K3Li2Nb5O15 (d15) | measured | second-harmonic coefficient 6.3 pm/V
SiO2 (d14) | measured | second-harmonic coefficient 0.003 pm/V